Reported measurements

Researchers measured BaIrO3 (5H, synthesised at high pressure) and found that its monoclinic angle β is 119.23 °.
When Cs3B7O12 (monoclinic, 9-fold supercell, 293 K) is measured, the monoclinic angle β is 101.05 °.